Values from experiment

formula	bulk modulus (measured) [GPa]
Si (from single-crystal elastic constants)	97.83
Pb	43.4
H2O (P63/mmc, ice Ih, adiabatic, derived from single-crystal elastic constants, 257 K)	8.9
LuFe2O4 (Pm, powder, M2 monoclinic Pm high-pressure form, high-pressure phase, extrapolated to zero pressure, 298 K)	170
ZnO	144
Ni (Fm-3m, fcc, derived from single-crystal elastic constants, 298 K)	186
CdTe (F-43m, zincblende)	45
SnS (gamma)	86